Experimental results

Experiments find that Li5(Li0.23Ni0.77N)3 (ordered defect variant of Li3N type, mixed Li/Ni chain site to N, for Ni-N) has a bond length of 1.79 Å. Experiment gives ZrS3 (P21/m, ZrSe3 type, variant A, S2 pair, for S-S) a bond length of 2.09 Å. Experiments find that Er2FeC4 (orthorhombic, for C-C) has a bond length of 1.33 Å. Experiment gives Cd2P6O17 (P21/c, mean, six-coordinated Cd, for Cd-O) a bond length of 2.28 Å.